Experimental results

| compound | band gap [eV], lab-measured |
|---|---|
| LaCoO3 (perovskite) | 0.3 |
| GaAs (F-43m, zincblende, approximate) | 1.4 |
| AgGaSe2 (I-42d, chalcopyrite, direct, A transition, wavelength-modulated reflectance, 77 K) | 1.8 |
| ZnSe (298 K) | 2.7 |
| Fe2TiO5 | 2.2 |
| Cd2Bi10S17 | 1.3 |
| BaTiO3 (undoped, approximate) | 3.1 |
| MgO | 7.9 |
| (In0.74Ga0.26)2O3 (film, PLD film) | 4.0 |
| CdSe (bulk macrocrystals) | 1.7 |
| Hg0.79Cd0.21Te (77 K) | 0.1 |
| GaAs (300 K) | 1.4 |